Researchers measured SmBN2 (monoclinic, X-ray density) and found that its density is 6.7 g/cm³.

Researchers measured Ga (293 K) and found that its density is 5.93 g/cm³.

Researchers measured Pb3O4 (red lead pigment) and found that its density is 8.73 g/cm³.

Researchers measured Cd (specific gravity 60/60 F, 289 K) and found that its density is 8.65 g/cm³.

Researchers measured VN and found that its density is 6.11 g/cm³.

Researchers measured NiTe2 (P-3m1, powder, CdI2 type, pycnometric density) and found that its density is 7.65 g/cm³.

Researchers measured Ag2In2SiSe6 (monoclinic, calculated from X-ray cell) and found that its density is 5.5941 g/cm³.

When Mo (Im-3m, b.c.c., 293 K) is measured, the density is 10.24 g/cm³.

Researchers measured Al2O3 (whisker, printed as relative density) and found that its density is 3.96 g/cm³.

When U (Cmcm, α orthorhombic, 298 K) is measured, the density is 19.04 g/cm³.

When Si (amorphous, 300 K) is measured, the density is 2.32 g/cm³.

When ZrC (ceramic, bulk density) is measured, the density is 6.7 g/cm³.